Values from experiment

compound & method & magnetic anisotropy constant [MJ/m³] \\
\hline
Y3Fe5O12 (Ia-3d, garnet, K1, 295 K) & experiment & -0.0006 \\
CuFe2O4 (spinel, 293 K) & experiment & -0.006 \\
FePd (P4/mmm, L10, uniaxial Ku, rounded to one digit) & experiment & 2 \\
Fe2O3 (α, canted antiferromagnet) & experiment & -0.007 \\
Mn0.697Fe2.291O4 (200 K) & experiment & -0.00172 \\
Ba3Co2Fe24O41 (Z-type hexaferrite, easy-plane) & experiment & -0.18 \\
Tm3Fe5O12 (Ia-3d, garnet, K1, 293 K) & experiment & -0.0006 \\
Mn0.742Fe2.241O4 (K1, 200 K) & experiment & -0.00081 \\
GdCo5 (P6/mmm, CaCu5 type) & experiment & 4.023 \\
Li0.069Fe2.912O4 (K1, 290 K) & experiment & -0.01 \\
Sm3Co11B4 (K1, 298 K) & experiment & 0.72 \\
Fe3O4 (Fd-3m, spinel, K1, bulk, 298 K) & experiment & -0.0135 \\